Experimental results

Experiment gives Tl2Fe(SeO4)2(H2O)6 (at 589 nm, least principal value) a refractive index of 1.6352.
Experiment gives NaClO3 (P213, at 589 nm, G0_3) a refractive index of 1.5151.
Experiment gives LiRbB4O7 (at 633 nm, greatest principal value, 298 K) a refractive index of 1.5425.
Experiment gives KAlSi3O8 (at 589 nm, microcline, triclinic, greatest principal value) a refractive index of 1.5263.
Experiments find that ZnSe (at 3000 nm) has a refractive index of 2.44.
Experiment gives Na2Ca(CO3)2 (at 589 nm, nyerereite, greatest principal value) a refractive index of 1.534.
Experiment gives NaOH(H2O)2 (at 589 nm, greatest principal value) a refractive index of 1.475.
Experiment gives Fe (at 540 nm) a refractive index of 2.4.
Experiment gives K2MnF5 (at 656 nm, greatest principal value) a refractive index of 1.446.
Experiments find that CaSiO3 (at 589 nm, pseudo-wollastonite, least principal value) has a refractive index of 1.61.
Experiment gives NaNO2 (at 589 nm, middle principal value) a refractive index of 1.411.
Experiments find that GaN (P63mc, wurtzite, at the band edge) has a refractive index of 2.7.
Experiments find that KCl (long-wavelength electronic limit n_inf, extrapolated) has a refractive index of 1.475.
Experiment gives ZrSiO4 (I41/amd, at 589 nm, zircon, high zircon, along c) a refractive index of 1.984.
Experiment gives CaHAsO4(H2O)2 (at 589 nm, pharmacolite, greatest principal value) a refractive index of 1.5937.
Experiment gives BiI3 (in the basal plane) a refractive index of 2.48.